Measured properties

SrTiO3 (Nb-doped n-type; contact is LSMO (La-Sr manganite, composition not stated); zero bias, 120 K) by measurement -> Schottky barrier for electrons 0.67 eV
Si (n-type; contact is a silicide of the listed metal, with Y) by measurement -> Schottky barrier for electrons 0.39 eV